Values from experiment

Na4SnBe2(Si3O9)2(H2O)2 (sorensenite) | measured | monoclinic angle β 117.28 °
NaCa2Be3Si4O13(OH)(H2O)2 (alflarsenite) | measured | monoclinic angle β 111.29 °
Al2Si2O5(OH)4 (dickite) | measured | monoclinic angle β 103.82 °
KCuCl3 (monoclinic) | measured | monoclinic angle β 97.33 °
Eu2SiO4 (monoclinic, 298 K) | measured | monoclinic angle β 122.01 °
K3Er(SO4)3 (powder, structure type 2, monoclinic) | measured | monoclinic angle β 110.74 °
Nb17O42F (monoclinic) | measured | monoclinic angle β 116.2 °
(NH4)3Zn2V(PO4)2(HPO4)2 | measured | monoclinic angle β 121.42 °
VCsHP3O10 | measured | monoclinic angle β 110.76 °
Ni3S2 (film, monoclinic (distorted Ni3S2 type, M2 phase), epitaxial on Al2O3(001)) | measured | monoclinic angle β 89.29 °
Ti(HPO4)2(H2O) (α) | measured | monoclinic angle β 110.2 °
CaSO4(H2O)2 (gypsum) | measured | monoclinic angle β 127.41 °